Q: What linear thermal expansion coefficient has been measured for Sr (Fm-3m, fcc, 293 K)?
A: 23 10⁻⁶/K.

Task: give the experimental result for KZr2P3O12 (along a, 298 to 1273 K).
Answer: linear thermal expansion coefficient -4.4 10⁻⁶/K

Task: give the experimental result for AlN (P63mc, wurtzite, along c, 1073 K).
Answer: linear thermal expansion coefficient 5.3 10⁻⁶/K

Q: What linear thermal expansion coefficient has been measured for V1.94Cr0.06O3 (V2O3 doped with 3 at% Cr, along c)?
A: 4 10⁻⁶/K.

Q: What linear thermal expansion coefficient has been measured for NbC (fcc)?
A: 6.7 10⁻⁶/K.

Task: give the experimental result for TiO2 (P42/mnm, rutile, along c, 299 to 943 K).
Answer: linear thermal expansion coefficient 11 10⁻⁶/K

Task: give the experimental result for SiO2 (α, hexagonal, mean over range spanning the alpha-beta transition, in the basal plane, 273 to 1273 K).
Answer: linear thermal expansion coefficient 18 10⁻⁶/K

Q: What linear thermal expansion coefficient has been measured for Cu (99.90 wt% electrolytic tough pitch)?
A: 17 10⁻⁶/K.

Q: What linear thermal expansion coefficient has been measured for BP (293 K)?
A: 2.9 10⁻⁶/K.

Q: What linear thermal expansion coefficient has been measured for Sc2(WO4)3?
A: -2.2 10⁻⁶/K.

Task: give the experimental result for Ni0.76Al0.24 (500 K).
Answer: linear thermal expansion coefficient 14 10⁻⁶/K

Q: What linear thermal expansion coefficient has been measured for SrB6 (Pm-3m, CaB6 type)?
A: 6.7 10⁻⁶/K.

Task: give the experimental result for NaTl (400 K).
Answer: linear thermal expansion coefficient 52 10⁻⁶/K

Q: What linear thermal expansion coefficient has been measured for Al2O3 (ceramic, sintered, density 3.85 g/cm3, 293 to 1273 K)?
A: 8 10⁻⁶/K.

Task: give the experimental result for SiC (ceramic, commercial dense grade Ceralloy 1461, 293 to 1273 K).
Answer: linear thermal expansion coefficient 4.5 10⁻⁶/K

Task: give the experimental result for Zr0.949Y0.051O1.974 (ceramic, tetragonal, 4.7 wt% yttria, 99% dense, sintered with alumina aid).
Answer: linear thermal expansion coefficient 10 10⁻⁶/K

Q: What linear thermal expansion coefficient has been measured for SiC (along c)?
A: 3.7 10⁻⁶/K.

Task: give the experimental result for Rh (293 to 773 K).
Answer: linear thermal expansion coefficient 9.6 10⁻⁶/K

Task: give the experimental result for ZnSe (polycrystal, Irtran 4, 298 to 573 K).
Answer: linear thermal expansion coefficient 7.7 10⁻⁶/K

Task: give the experimental result for Th0.92Ce0.08O2 (Fm-3m, powder, fluorite, 298 to 1123 K).
Answer: linear thermal expansion coefficient 10 10⁻⁶/K

Q: What linear thermal expansion coefficient has been measured for Mn2SiO4 (tephroite, along c, 300 K)?
A: 8 10⁻⁶/K.

Q: What linear thermal expansion coefficient has been measured for Mg2BeAl2Si6O18 (P6/mcc, polycrystal, hexagonal cordierite, average linear, crystallized from glass, 295 to 1073 K)?
A: 1.9 10⁻⁶/K.

Q: What linear thermal expansion coefficient has been measured for Al2O3 (R-3c, sapphire, along a, 298 K)?
A: 5 10⁻⁶/K.

Q: What linear thermal expansion coefficient has been measured for CaCO3 (R-3c, calcite, in the basal plane, 273 K)?
A: -5.7 10⁻⁶/K.

Q: What linear thermal expansion coefficient has been measured for Ge (cubic)?
A: 6.1 10⁻⁶/K.

Task: give the experimental result for KCl (6 K).
Answer: linear thermal expansion coefficient 0.009 10⁻⁶/K

Q: What linear thermal expansion coefficient has been measured for Cu (298 to 573 K)?
A: 18 10⁻⁶/K.

Q: What linear thermal expansion coefficient has been measured for Ti?
A: 9.2 10⁻⁶/K.

Q: What linear thermal expansion coefficient has been measured for (NH4)2SO4 (mascagnite, along c, 298 K)?
A: 48 10⁻⁶/K.

Task: give the experimental result for Tl (hexagonal, 298 K).
Answer: linear thermal expansion coefficient 30 10⁻⁶/K

Task: give the experimental result for MoSi2 (I4/mmm, C11b).
Answer: linear thermal expansion coefficient 8.1 10⁻⁶/K

Task: give the experimental result for PuO2 (298 to 773 K).
Answer: linear thermal expansion coefficient 10 10⁻⁶/K